Laboratory data

Task: give the experimental result for YBa2Cu3O6.95 (along c, 150 to 300 K).
Answer: linear thermal expansion coefficient 16 10⁻⁶/K

Task: give the experimental result for Zr (P63/mmc, hcp).
Answer: linear thermal expansion coefficient 5.6 10⁻⁶/K

Q: What linear thermal expansion coefficient has been measured for (La0.75Sr0.25)0.95Cr0.5Mn0.5O3 (mean, in air, oxygen-nonstoichiometric, 1223 to 1523 K)?
A: 14 10⁻⁶/K.

Task: give the experimental result for La (polycrystal, double hcp, 293 K).
Answer: linear thermal expansion coefficient 5.2 10⁻⁶/K

Task: give the experimental result for SiC (ceramic, hot-pressed, 0% porosity, 293 to 1673 K).
Answer: linear thermal expansion coefficient 4.6 10⁻⁶/K

Task: give the experimental result for CaF2 (fluorite, 313 K).
Answer: linear thermal expansion coefficient 19 10⁻⁶/K

Task: give the experimental result for CaF2.
Answer: linear thermal expansion coefficient 25 10⁻⁶/K

Q: What linear thermal expansion coefficient has been measured for Cu (99.95% Cu, 293 to 373 K)?
A: 16 10⁻⁶/K.

Task: give the experimental result for BaNdCo2O6 (double perovskite, oxygen-deficient (O6-delta), wide-range average, may include chemical expansion, 298 to 1373 K).
Answer: linear thermal expansion coefficient 23 10⁻⁶/K

Q: What linear thermal expansion coefficient has been measured for Ni2SiO4 (liebenbergite (olivine), Pbnm setting, along b, 298 to 1173 K)?
A: 11 10⁻⁶/K.

Q: What linear thermal expansion coefficient has been measured for Cr (at STP)?
A: 6 10⁻⁶/K.

Q: What linear thermal expansion coefficient has been measured for Au (800 K)?
A: 17 10⁻⁶/K.

Q: What linear thermal expansion coefficient has been measured for Ti (>99% pure)?
A: 9 10⁻⁶/K.

Q: What linear thermal expansion coefficient has been measured for SiO2 (amorphous, fused, 293 to 1173 K)?
A: 0.5 10⁻⁶/K.

Q: What linear thermal expansion coefficient has been measured for W (298 to 2773 K)?
A: 5.9 10⁻⁶/K.

Q: What linear thermal expansion coefficient has been measured for CaMnO3 (powder, orthorhombic perovskite, in air, along b, 298 to 973 K)?
A: 15 10⁻⁶/K.